ZrO2 (for O, 1073 to 1273 K) | experimental | diffusion prefactor D0 0.0097 cm²/s